Reported measurements

According to lab measurements, Mn (at 548.6 nm) has a reflectance of 58 %.
According to lab measurements, MoS2 (P63/mmc, at 850 nm, 2H, in the basal plane, 298 K) has a reflectance of 38 %.
In the laboratory, NaCl (at 83000 nm, rock salt, residual-ray band) shows a reflectance of 28 %.
According to lab measurements, CuFeS2 (I-42d, at 580 nm, chalcopyrite, R2, higher of two polarisations) has a reflectance of 39 %.